When SiC (at low temperatures) is measured, the static permittivity is 10.

When CdTe (300 K) is measured, the static permittivity is 10.

Researchers measured K0.25Na0.75NbO3 (orthorhombic, pseudocubic direction, unpoled, along [100], 298 K) and found that its static permittivity is 375.

When NH4H2PO4 (clamped, in the basal plane) is measured, the static permittivity is 58.

When Sr0.8Ca0.2TiO3 (ceramic, at 1.6 GHz) is measured, the static permittivity is 255.

When Pb6Sb14S27 (at 10 GHz, 295 K) is measured, the static permittivity is 80.

When BeO (ceramic, sintered, specific gravity 2.90, at 1 MHz, 298 K) is measured, the static permittivity is 6.8.

When Al2O3 (R-3c, ceramic, α, 99.9% pure, 3.99 g/cm3, at 10 GHz, 298 K) is measured, the static permittivity is 10.

Researchers measured La0.44Sr0.33TiO3 (ceramic, at 3 GHz) and found that its static permittivity is 80.

Researchers measured Al2O3 (at 10 GHz, 77 K) and found that its static permittivity is 10.

Researchers measured Fe2O3 (hematite) and found that its static permittivity is 25.

Researchers measured SrSO4 (celestine, principal axis 1) and found that its static permittivity is 7.7.

Researchers measured AlN (P63mc, ceramic, wurtzite, at 7 GHz) and found that its static permittivity is 8.2.

When LiCl (at 166 kHz) is measured, the static permittivity is 11.

When Bi4Fe2O9 (made by combustion synthesis) is measured, the static permittivity is 40.

When CsH3(SeO3)2 (component 33, at 100 kHz, 273 K) is measured, the static permittivity is 12.

Researchers measured BaTiO3 (ceramic, poled ceramic, perpendicular to poling axis) and found that its static permittivity is 1600.

When NaAlSi3O8 (ceramic, microwave frequency) is measured, the static permittivity is 5.5.

When Bi12GeO20 (SAW substrate) is measured, the static permittivity is 38.

When Ba2NaNb5O15 (mm2, eps33, unclamped, along c) is measured, the static permittivity is 51.

Researchers measured MgSO4 (orthorhombic, at 1.6 MHz) and found that its static permittivity is 8.2.

When PbZr0.57Ti0.43O3 (film, MOCVD film, 350 nm thick) is measured, the static permittivity is 870.

Researchers measured Na0.91La0.09Nb0.82Ti0.18O3 (ceramic) and found that its static permittivity is 880.

When SbSI (free (constant stress), approximate, along c, 273 K) is measured, the static permittivity is 2000.